Ni (polycrystal, cast) | lab-measured | shear modulus 76 GPa